compound & method & Debye temperature [K] \\
\hline
Rb (determined at low temperature) & experiment & 56 \\
ZnO (P63mc, wurtzite, low-temperature limit, calorimetric) & experiment & 416 \\
Tl (from heat capacity near T = half theta, calorimetric) & experiment & 90 \\
LiNbO3 (Hill average from single-crystal elastic constants, elastic, 293 K) & experiment & 569.2 \\
Ho (elastic, 0 K) & experiment & 190 \\
Mo (calorimetric) & experiment & 379 \\
Sn (from data between half the Debye temperature and the Debye temperature, calorimetric) & experiment & 165 \\
Cu (calorimetric) & experiment & 343.8 \\